Values from experiment

[experimental] Ni10P3Sn5 (T3, Ni10P3Sn5 type, triclinic): unit cell = a = 6.459 Å
[experimental] RbAu(CN)2: unit cell = a = 18.45 Å, b = 8.998 Å, c = 13.418 Å
[experimental] CrOOH (guyanaite): unit cell = a = 4.861 Å, b = 4.292 Å, c = 2.96 Å
[experimental] LiAlSi2O6 (keatite type): unit cell = a = 7.545 Å, c = 9.156 Å
[experimental] Ac2O3 (hexagonal La2O3 type): unit cell = a = 4.07 Å, c = 6.29 Å
[experimental] Ge2Sb2Te5 (stable trigonal): unit cell = a = 4.2 Å, c = 17.2 Å
[experimental] Fe2N (ε, hexagonal, subcell of complex superstructure): unit cell = a = 2.76 Å, c = 4.43 Å
[experimental] Zn (cph): unit cell = a = 2.66 Å
[experimental] NiAsS (gersdorffite (C2)): unit cell = a = 5.66 Å
[experimental] Zn0.98V0.02O (P63mc, powder, wurtzite, 298 K): unit cell = a = 3.249 Å, c = 5.204 Å
[experimental] LiNbO3 (powder, crushed crystal grown from congruent melt): unit cell = a = 5.159 Å, c = 13.891 Å
[experimental] Tb (hexagonal): unit cell = a = 3.6 Å
[experimental] CaU(UO2)2(CO3)O4(OH)(H2O)7 (wyartite): unit cell = a = 11.271 Å, b = 7.106 Å, c = 20.807 Å
[experimental] EuSi2 (I41/amd, ThSi2 type, along a): unit cell = a = 4.29 Å
[experimental] Yb2SiO5 (monoclinic, unique axis c setting): unit cell = a = 14.36 Å, b = 10.32 Å, c = 6.71 Å
[experimental] Os2Zr (P63/mmc, MgZn2 type (C14)): unit cell = a = 5.18 Å